Measured properties

CaF2 (Fm-3m, at 8950 nm, fluorite) by measurement -> refractive index 1.335
CsGd(SO4)2(H2O)4 (P21/c, at 665 nm, greatest principal value) by measurement -> refractive index 1.554
Mg(OH)2 (at 589 nm, brucite, in the basal plane) by measurement -> refractive index 1.56
K3ZrF7 (Fm-3m, at 589 nm, cubic) by measurement -> refractive index 1.408
Mg1.750Fe0.250SiO4 (Pnma, at 589 nm, olivine, natural crystal, Fe includes minor Mn, least principal value) by measurement -> refractive index 1.6562
(NH4)2Mg(CrO4)2(H2O)6 (at 480 nm, monoclinic, greatest principal value) by measurement -> refractive index 1.6799
Na0.8Ca0.2Al1.2Si2.8O8 (at 589 nm, oligoclase, middle principal value) by measurement -> refractive index 1.543
ZnSe (at 1725 nm) by measurement -> refractive index 2.45
Mn3Al2(SiO4)3 (at 589 nm, spessartine, natural gem mineral) by measurement -> refractive index 1.81
CuAl(SO4)2Cl(H2O)14 (at 589 nm, aubertite, greatest principal value) by measurement -> refractive index 1.495
BaB2O4 (at 500 nm, beta, along c, 298 K) by measurement -> refractive index 1.5555
GaAs (photonic waveguide material) by measurement -> refractive index 3.4
H5NiF7(H2O)6 (at 589 nm, greatest principal value) by measurement -> refractive index 1.408
RbClO4 (Pnma, at 589 nm, orthorhombic, least principal value) by measurement -> refractive index 1.4692
Al2O3 (at 587.6 nm, ruby, Cr-doped (ruby), in the basal plane, 295 K) by measurement -> refractive index 1.7682
MnSiO3 (rhodonite, natural gem crystal, greatest principal value) by measurement -> refractive index 1.752